- Pt (at 589.3 nm): reflectance (lab-measured) 73 %
- PbSb2S4 (at 546 nm, zinkenite, in air; composition reported between PbSb2S4 and Pb6Sb14S27, in the basal plane): reflectance (lab-measured) 37.67 %
- FeS2 (pyrite, visible light): reflectance (lab-measured) 54 %
- FeSe2 (Pnnm, at 400 nm, ferroselite, R1, lower of two polarisations): reflectance (lab-measured) 43.8 %